Experimental results

PbI2 (P-3m1, CdI2 type) by measurement -> heat capacity 81.24 J/(mol K)
Sn (mean over 0 to 100 C, 273 to 373 K) by measurement -> heat capacity 26.8 J/(mol K)
Ge (mean over range, 273 to 373 K) by measurement -> heat capacity 22.5 J/(mol K)
Na (293 K) by measurement -> heat capacity 28.05 J/(mol K)
SiC (ceramic, hot pressed, 298 K) by measurement -> heat capacity 26.8 J/(mol K)
CuSO4(H2O) by measurement -> heat capacity 134 J/(mol K)
NaClO3 (P213, G0_3, 298 K) by measurement -> heat capacity 100.8 J/(mol K)
CaSO4(H2O)0.5 (298 K) by measurement -> heat capacity 118 J/(mol K)
Ta2O5 by measurement -> heat capacity 133.2 J/(mol K)
In (300 K) by measurement -> heat capacity 27.4 J/(mol K)
ZnSO4(H2O) by measurement -> heat capacity 145.19 J/(mol K)
BaSi2O5 (296.43 K) by measurement -> heat capacity 133.8 J/(mol K)
S (monoclinic, 273 to 325 K) by measurement -> heat capacity 24.27 J/(mol K)
PbTe (Fm-3m, altaite) by measurement -> heat capacity 50.6 J/(mol K)
Mg2SiO4 (beta, 300 K) by measurement -> heat capacity 110.8 J/(mol K)
HgI by measurement -> heat capacity 54.12 J/(mol K)